Laboratory data

Si (film, 1e+18 carriers per cm³, n-type polycrystalline film, Sn prelayer, grains up to 1 um, as deposited, Hall, 300 K) | experimental | electron mobility 60 cm²/(V s)
Ge0.07GaN (P63mc, film, 5e+17 carriers per cm³, wurtzite, n-type, sputtered at 120 W, nominal composition, Hall, 298 K) | experimental | electron mobility 11 cm²/(V s)
ZnSe (n-type, Al-based dopant, 1e17 cm-3 carriers at room temperature, maximum versus temperature, Hall, 125 K) | experimental | electron mobility 800 cm²/(V s)
InSb (impurity-free, nondegenerate, Hall, 300 K) | experimental | electron mobility 78000 cm²/(V s)
C (diamond II) | experimental | electron mobility 1800 cm²/(V s)
BaTiO3 (reduced, KF flux grown, Hall, 298 K) | experimental | electron mobility 0.1 cm²/(V s)
SiC (P63mc, film, 1.5e+18 carriers per cm³, 6H, n-type, N-doped epilayer, Hall) | experimental | electron mobility 157 cm²/(V s)
PbTe (298 K) | experimental | electron mobility 1800 cm²/(V s)
InP (F-43m, 77 K) | experimental | electron mobility 130000 cm²/(V s)
ZnO (film, 5.6e+18 carriers per cm³, n-type, P-implanted and annealed film, Hall, 298 K) | experimental | electron mobility 31.4 cm²/(V s)
SiC (F-43m, film, 7.2e+17 carriers per cm³, 3C, n-type, N-doped epilayer, Hall) | experimental | electron mobility 361 cm²/(V s)
InP (film, 1.4e+17 carriers per cm³, undoped n-type LPE layer, Hall, 300 K) | experimental | electron mobility 1650 cm²/(V s)
AlSb (298 K) | experimental | electron mobility 200 cm²/(V s)
Bi2Te3 (R-3m, in the basal plane, 293 K) | experimental | electron mobility 1200 cm²/(V s)
Ne (solid, zero-field limit, drift, 24 K) | experimental | electron mobility 600 cm²/(V s)
BaSnO3 (La-doped, made by solid state reaction) | experimental | electron mobility 103 cm²/(V s)